{"formula": "Bi4Ge3O12 (I-43d, eulytine)", "source": "measured", "melting point [°C]": 1050}
{"formula": "Cr4B (orthorhombic)", "source": "measured", "melting point [°C]": 1750}